| formula | reflectance [%], measured |
|---|---|
| FeTiO3 (R-3, ilmenite, green light, mean over orientations) | 18 |